Laboratory data

According to lab measurements, SiC (P63mc, 6H, acceptor, for Be) has a defect level above the valence band of 0.38 eV.
In the laboratory, Si (double donor, interstitial, for Zr) shows a defect level above the valence band of 0.32 eV.
According to lab measurements, GaAs (double acceptor, second ionisation level, for Cu) has a defect level above the valence band of 0.47 eV.
In the laboratory, Ge (double acceptor, first ionization (0/-), for Zn) shows a defect level above the valence band of 0.03 eV.